Laboratory data

According to lab measurements, AlN has a Poisson's ratio of 0.29. According to lab measurements, Hf (P63/mmc, hcp) has a Poisson's ratio of 0.3.